TbAuCu4 (F-43m, powder, AuBe5 type, annealed at 500 C, value read from a graph, 298 K) | measured | unit cell a = 7.134 Å
KAlSi3O8 (microcline) | measured | unit cell a = 8.57 Å, b = 12.98 Å, c = 7.22 Å
NbN (cubic, 298 K) | measured | unit cell a = 4.39 Å
LiMn2O4 (Fd-3m, powder, spinel, main phase of nominal Li1.04Mn2O4 sample) | measured | unit cell a = 8.237 Å
Co (powder, α, in reaction product mixture, 300 C synthesis) | measured | unit cell a = 2.504 Å, c = 4.073 Å
CaMg2Al(Al3SiO10)(OH)2 (clintonite) | measured | unit cell a = 5.19 Å, b = 9 Å
Zn0.65Ge0.35Co0.7Mn1.3O4 (Fd-3m, spinel) | measured | unit cell a = 8.395 Å
AgBr (Fm-3m, sodium chloride structure) | measured | unit cell a = 5.775 Å
OsSbSe (arsenopyrite type, 298 K) | measured | unit cell c = 6.437 Å
CuBr (F-43m, γ, zinc blende, 298 K) | measured | unit cell a = 5.696 Å
WAl4 (WAl4 type) | measured | unit cell a = 5.272 Å, b = 17.77 Å, c = 5.218 Å
YbRh1.1Sn3 (phase III, face-centred cubic, made at 40 kbar and 800 °C) | measured | unit cell a = 13.735 Å
BaHg11 (Pm-3m, BaHg11 type) | measured | unit cell a = 9.587 Å
Pb6Bi2S9 (aschamalmite) | measured | unit cell c = 31.419 Å
K2(VO)3(P2O7)2 (β) | measured | unit cell a = 9.298 Å, b = 4.879 Å, c = 17.998 Å
C70WCl6 (stage 5 graphite intercalation compound, c-axis identity period (layer repeat)) | measured | unit cell c = 23.02 Å
Ga41V8 (R-3, Ga41V8 type) | measured | unit cell a = 13.938 Å, c = 14.892 Å
V3Rh (Pm-3n, A15) | measured | unit cell a = 4.779 Å
Ti (P63/mmc, hcp, average of several determinations, 298 K) | measured | unit cell a = 2.95 Å, c = 4.684 Å
Gd2Si2O7 (powder, type B (triclinic)) | measured | unit cell a = 6.624 Å, b = 6.679 Å, c = 12.132 Å
Cs2KGdCl6 (Fm-3m, elpasolite (cubic K2NaAlF6 type)) | measured | unit cell a = 11.164 Å
W16Ni3C6 (P63/mmc, κ-carbide) | measured | unit cell a = 7.818 Å, c = 7.818 Å
Rb6(TeO5)(TeO4) | measured | unit cell a = 12.075 Å, b = 12.663 Å, c = 11.053 Å
KMnF3 (tetragonal, below Tc2, possibly pseudo-tetragonal, 65 K) | measured | unit cell a = 5.9 Å, c = 8.33 Å